Measured properties

GaAs (low concentration limit, for Mg) | measured | diffusion prefactor D0 0.026 cm²/s
Ni (Fm-3m, fcc, for Ni) | measured | diffusion prefactor D0 2 cm²/s
Ti (β, low-temperature term of two-exponential fit, for Co, 1200 to 1900 K) | measured | diffusion prefactor D0 0.013 cm²/s
Co0.785Ti0.215 (polycrystal, Co3Ti, for Co, 1074 to 1323 K) | measured | diffusion prefactor D0 0.043 cm²/s
Mg (chemical diffusion, dilute solute, for Ce, 773 to 871 K) | measured | diffusion prefactor D0 450 cm²/s
Ni0.9Au0.1 (for Ni, 1272 to 1330 K) | measured | diffusion prefactor D0 0.04 cm²/s
Fe (γ, chemical diffusion, 0-0.7 at% Ti, for Ti, 1348 to 1498 K) | measured | diffusion prefactor D0 0.15 cm²/s
Au (fcc, self-diffusion, for Au) | measured | diffusion prefactor D0 0.09 cm²/s
Co0.433Ni0.567 (polycrystal, contains 0.1-0.2 Mg, for Ni) | measured | diffusion prefactor D0 0.69 cm²/s
GaAs (interstitial, for Li) | measured | diffusion prefactor D0 0.53 cm²/s